Reported measurements

formula	bond length (experimental) [Å]
NaCuO2 (equatorial, diamagnetic phase, for Cu-O)	1.846
BaTiO3 (for Ba-O)	2.833
I2O5 (I1-O1, terminal, for I-O)	1.78
SrS (for Sr-S)	3.004
Y2O3 (Ia-3, for Y-O)	2.2532
Th3P4 (I-43d, Th3P4 type, for Th-P)	2.99
K2SnO3 (Pnma, shortest of several Sn-O distances, for Sn-O)	1.89
CrO2 (P42/mnm, rutile, four bonds to shared edges, for Cr-O)	1.92
RbMnCl3(H2O)2 (β, mean Rb-Cl distance, for Rb-Cl)	3.43
CoF2 (P42/mnm, rutile, four equal bonds of MX6 octahedron, for Co-F)	2.049
Cs (Im-3m, bcc, for Cs-Cs, 293 K)	5.3
OsO2 (P42/mnm, rutile, two axial bonds of octahedron, for Os-O)	1.962
CuF2 (rutile type, four of the six M-X bonds, for Cu-F)	1.93
Gd2O3 (cubic, Mn2O3 type, for Gd-O)	2.31
As2Se3 (three short bonds, for As-Se)	2.427
Tb (for Tb-Tb)	3.525